Values from experiment

| compound | standard entropy [J/(mol K)], experimental |
|---|---|
| CoI2 (hexagonal, 298 K) | 153 |
| PbMoO4 (tetragonal) | 166 |
| CuFeS2 (I-42d, chalcopyrite, 298.15 K) | 125 |
| VOSO4 (298 K) | 108 |
| Be (P63/mmc, hcp (A3), 298 K) | 9.6 |
| Ca4Bi6O13 (298.15 K) | 574 |
| P (red, V, 298 K) | 23 |
| Pb2O(SO4) (298 K) | 223 |
| KO2 (298 K) | 123 |
| CaAl2O4 (298 K) | 114 |
| Be (298 K) | 9.6 |
| (Mg5Al)(Si3Al)O10(OH)8 (clinochlore, 298.15 K) | 398 |